Laboratory data

compound & method & saturation magnetostriction [10⁻⁶] \\
\hline
Co70Fe30 (polycrystal, directionally solidified, before heat treatment, 298 K) & experiment & 130 \\
Fe2O3 (powder, γ (maghemite), recording particles, 0.3 x 0.06 um needles) & experiment & -5 \\
Ni0.587Fe0.413 (furnace cooled, more nearly disordered, along [100], 298 K) & experiment & 21.9 \\
Fe3O4 (Fd-3m, spinel, along [111], 124 K) & experiment & 55 \\
CoFe2O4 (spinel) & experiment & -225 \\
Fe81.4Ga18.6C0.08 (value is (3/2)lambda100, not lambda100; water-quenched, along [100]) & experiment & 334 \\
Fe81Ga19 (film, on Si(100), (110) textured) & experiment & 57 \\
Gd3Fe5O12 (Ia-3d, garnet, along [100], 78 K) & experiment & 4.4 \\